Experiment gives SiC (4H, acceptor, hexagonal Si site, for Al) a defect level above the valence band of 197.9 meV.
Experiments find that GaN (acceptor, substitutional, thermal activation energy, approximate, for Mg) has a defect level above the valence band of 170 meV.
Experiment gives In0.09Ga0.91N (film, acceptor, activation energy, for Mg) a defect level above the valence band of 204 meV.
Experiment gives GaAs (acceptor, for C) a defect level above the valence band of 27 meV.